Laboratory data

## InP (0 K value from Varshni fit to temperature dependence, 0 K)
Lab-measured results
band gap: 1.4 eV

## CdS (hexagonal, 6mm symmetry)
Lab-measured results
band gap: 2.5 eV

## PtAs2
Lab-measured results
band gap: 0.6 eV

## GaP (300 K)
Lab-measured results
band gap: 2.3 eV